Values from experiment

Experiments find that YBa2Cu3O7 (oxygen content printed as 7-x) has a superconducting temperature of 90 K.
Experiments find that Ta0.335Nb0.335Hf0.11Zr0.11Ti0.11 has a superconducting temperature of 7.7 K.
Experiments find that Na0.3Ba6.2Si46 (Pm-3n, type I clathrate) has a superconducting temperature of 4 K.
Experiment gives HgBa2CuO4.096 a superconducting temperature of 95.6 K.
Experiment gives Y0.9Mo0.1C1.45 (A2C3 structure, cubic) a superconducting temperature of 13.8 K.
Experiments find that Hg (solid) has a superconducting temperature of 4.16 K.
Experiment gives ErRh4B4 (tetragonal, zero field, reentrant, upper transition) a superconducting temperature of 8.7 K.
Experiments find that Ag0.305Zn0.695 has a superconducting temperature of 0.19 K.
Experiments find that Nb3Si (Pm-3n, A15, rapidly quenched) has a superconducting temperature of 4.4 K.
Experiment gives AuIn2 a superconducting temperature of 0.2065 K.
Experiment gives Nb70Mo10Si20 (amorphous, melt-quenched amorphous alloy) a superconducting temperature of 4.8 K.
Experiments find that Bi4Sr3Ca3Cu3.92Fe0.08O16.36 (zero resistance) has a superconducting temperature of 33 K.
Experiment gives TmBa2Cu3O7 (orthorhombic Y123 type, oxygen content 7-x) a superconducting temperature of 92.5 K.
Experiment gives YBa2Cu3O6.7 a superconducting temperature of 58 K.
Experiments find that Nb3Si (Pm-3m, cubic, Cu3Au type) has a superconducting temperature of 1.5 K.
Experiment gives Nb0.222U0.778 (Im-3m, A2) a superconducting temperature of 1.98 K.